AlSb (F-43m, zincblende) was studied experimentally, and its band gap equals 1.63 eV. As measured, HgGaInS4 (hexagonal) is found to have a band gap of 2.41 eV. Te (300 K) was studied experimentally, and its band gap equals 0.35 eV. InAs (F-43m, sphalerite, direct, 300 K) was studied experimentally, and its band gap equals 0.36 eV. As measured, GaN (P63mc, powder, wurtzite, optical, 293 K) is found to have a band gap of 3.25 eV. GaAs0.55P0.45 (at direct-indirect crossover) was studied experimentally, and its band gap equals 2.1 eV. CsSbS6 was studied experimentally, and its band gap equals 2.25 eV. Zn3As2 (tetragonal) was studied experimentally, and its band gap equals 1.0 eV. LiF (direct) was studied experimentally, and its band gap equals 13.7 eV. Si (indirect, thermal gap, 298 K) was studied experimentally, and its band gap equals 1.09 eV. As measured, CrSi2 (P6222, C40, from electrical measurements) is found to have a band gap of 0.35 eV. Cs2O (film, n-type layer on GaAs) was studied experimentally, and its band gap equals 2.0 eV. CrSi2 (film, hexagonal, resistivity vs temperature) was studied experimentally, and its band gap equals 0.27 eV. As measured, PbS (0 K) is found to have a band gap of 0.3 eV. RbI (film, from absorption step assigned to band-to-band transition, optical absorption, 20 K) was studied experimentally, and its band gap equals 6.13 eV. CdS (hawleyite, direct) was studied experimentally, and its band gap equals 2.33 eV.